{"formula": "Cu3SbSe4 (sphalerite type)", "source": "measured", "density [g/cm³]": 6}